Laboratory data

Experiments find that CsMnO4 (II, to III, 273 K) has a transition pressure of 4.08 GPa. Experiments find that CaAl2Si2O8 (P-1, anorthite, P-1 to I-1, approximate, 298 K) has a transition pressure of 2.6 GPa. Experiment gives Rb (Fm-3m, fcc, to Rb III (unidentified structure), 298 K) a transition pressure of 12.8 GPa. Experiment gives CaCO3 (CaCO3-II (monoclinic), to triclinic CaCO3-III, on compression, 298 K) a transition pressure of 2 GPa. Experiment gives CoCrFeMnNi (fcc, to hcp, silicone oil medium) a transition pressure of 14.7 GPa. Experiment gives Er (hP4 (La type), to cF4 (Cu type), 298 K) a transition pressure of 67.4 GPa. Experiment gives NaCl (Fm-3m, B1 (rock-salt), to B2 (CsCl type), 298 K) a transition pressure of 28.2 GPa. Experiment gives GaSb (ZnS type, to NaCl or NiAs type, coordination 4 to 6) a transition pressure of 6.2 GPa. Experiment gives CrMnFeCoNi (fcc, to hcp, onset, silicone oil medium, 5 um grains, 298 K) a transition pressure of 6.9 GPa. Experiment gives CeO2 (Fm-3m, fluorite, to orthorhombic alpha-PbCl2 type) a transition pressure of 31 GPa. Experiment gives GaSb (F-43m, zincblende, to GaSb-II (beta-tin type)) a transition pressure of 7.4 GPa. Experiment gives Ba (I, to phase II, 298 K) a transition pressure of 5.5 GPa.